Reported measurements

formula, source, thermal conductivity [W/(m K)]
"CeO2 (ceramic, 300 K)", lab-measured, 12
SiC, lab-measured, 230
ThO2, lab-measured, 10
"AlN (ceramic, lowest of five commercial grades, 298 K)", lab-measured, 70
UO2 (473 K), lab-measured, 5.9
Al (293 to 373 K), lab-measured, 238
"Fe (approximate, near room temperature, 298 K)", lab-measured, 73
"(NbSe4)3I (total, sample 1.62 mm thick, absolute accuracy about 20%, 298 K)", lab-measured, 18
"Co (polycrystal, 1000 K)", lab-measured, 52
"In2Te3 (defect zinc blende, lattice part)", lab-measured, 0.69
Ag0.597Pd0.403, lab-measured, 50
"Ge0.94Mn0.06Te (polycrystal, 1.8e+21 carriers per cm³, rhombohedral, lattice part, 298 K)", lab-measured, 2
"ZnS (polycrystal, CVD material)", lab-measured, 17
"Bi2S3 (lattice part, 500 K)", lab-measured, 0.5
"Si3N4 (ceramic, engineering ceramic, approximate)", lab-measured, 17
Na (at STP), lab-measured, 134